Measured properties

- LiZn3 (γ): unit cell (measured) a = 4.37 Å, c = 2.52 Å
- Ti3GeC2 (312 MAX phase): unit cell (measured) a = 3.07 Å, c = 17.76 Å
- LiCsPO3F (orthorhombic): unit cell (measured) a = 5.591 Å, b = 5.169 Å, c = 15.127 Å
- YbRh3B2 (ErIr3B2 type): unit cell (measured) a = 5.355 Å, b = 9.28 Å, c = 3.09 Å
- GaSb (F-43m, zincblende): unit cell (measured) a = 6.13 Å
- Al3Nb (I4/mmm, polycrystal, D0_22, about 0.9 at.% Ni dissolved): unit cell (measured) a = 3.832 Å, c = 8.597 Å
- (Sb2Te2)(AlCl4) (triclinic): unit cell (measured) a = 9.493 Å, b = 13.482 Å, c = 18.05 Å
- PbNb2Se5 (orthorhombic): unit cell (measured) c = 37.37 Å